AuCN (for Au, 4.2 K) by measurement -> quadrupole splitting 8.16 mm/s
Al5Fe2 (for Fe) by measurement -> quadrupole splitting 0.5 mm/s
NaFeF4 (for Fe, 293 K) by measurement -> quadrupole splitting 0.685 mm/s
Fe3Zn10 (I-43m, Γ, site B, approximate, for Fe, 298 K) by measurement -> quadrupole splitting 0.5 mm/s